Some typical values of the forbidden gap are 1.8 eV for Cu2BaSnSeS3 and 1.54 eV for SrCdSnSe4.